Researchers measured CeRhIn5 (P4/mmm, approximate value, for Ce) and found that its ordered moment is 0.8 μB.